formula, source, static permittivity
"Ba3MnTa2O9 (ceramic, perovskite, annealed in N2, at 11.4 GHz)", measured, 22
"K0.67Ba0.33Ga1.33Ge2.67O8 (ceramic, microwave frequency)", measured, 5.9